Reported measurements

[experimental] Nb (Im-3m, bcc, 298 K): standard entropy = 36.46 J/(mol K)
[experimental] Ti2O3 (trigonal, 298 K): standard entropy = 77.2 J/(mol K)
[experimental] CaCO3 (aragonite, 298.15 K): standard entropy = 90.21 J/(mol K)
[experimental] WS2 (tungstenite, 298.15 K): standard entropy = 67.8 J/(mol K)